{"formula": "Na2Pb6Nd2(AsO4)6Cl2 (P63/m, powder, apatite-type, X-ray density from cell)", "source": "measured", "density [g/cm³]": 6.49}
{"formula": "Pt3In (yixunite, given as specific gravity)", "source": "measured", "density [g/cm³]": 18.33}
{"formula": "Ca2AsO4Cl (spodiosite type, orthorhombic)", "source": "measured", "density [g/cm³]": 3.41}
{"formula": "Cu2ZnSiS4 (orthorhombic wurtz-stannite, calculated from X-ray cell)", "source": "measured", "density [g/cm³]": 3.97}